Fe2Lu (Fd-3m, MgCu2 type) was studied experimentally, and its unit cell equals a = 7.215 Å. Al2Si4O10(OH)2 (powder, pyrophyllite 1Tc, triclinic cell, natural sample) was studied experimentally, and its unit cell equals a = 5.173 Å, b = 8.96 Å, c = 9.36 Å. NaNiO2 (R-3m, rhombohedral high-temperature form, CsCl2I type, high-temperature form, stable above about 220 C) was studied experimentally, and its unit cell equals a = 2.96 Å, c = 15.77 Å. As measured, Na0.58WO3 (cubic) is found to have a unit cell of a = 3.832 Å. As measured, ZnSe (F-43m, zincblende (B3)) is found to have a unit cell of a = 5.655 Å. As measured, CdHo2S4 (R32, distorted NaCl, rhombohedral, form occurring at 900-1100 C, hexagonal axes) is found to have a unit cell of a = 4.09 Å, c = 20.33 Å. Al2SiO4F2 (topaz) was studied experimentally, and its unit cell equals a = 4.64 Å, b = 8.78 Å, c = 8.37 Å. Mo2As3 (mC20) was studied experimentally, and its unit cell equals a = 16.061 Å, b = 3.235 Å, c = 9.643 Å.